[experimental] Ti0.6Nb0.4 (read from smoothed curve through measured alloy data, calorimetric): Debye temperature = 224 K
[experimental] Al2O3 (from low-temperature heat capacity, calorimetric): Debye temperature = 1030 K
[experimental] Ni (effective bulk value, high-energy LEED limit, diffraction): Debye temperature = 390 K
[experimental] O2 (γ, low-temperature value): Debye temperature = 46 K
[experimental] Gd (hexagonal, low-temperature value): Debye temperature = 176 K
[experimental] CaF2 (Debye fit to heat capacity data, calorimetric): Debye temperature = 475 K
[experimental] Mo (calorimetric): Debye temperature = 375 K
[experimental] K0.9Mo6O17 (calorimetric): Debye temperature = 320 K